Laboratory data

| compound | static permittivity, experimental |
|---|---|
| FeCO3 (siderite) | 7.4 |